Laboratory data

According to lab measurements, BiOI (P4/nmm, tetragonal) has a band gap of 1.7 eV.